- Au (cubic): melting point (experimental) 1064.4 °C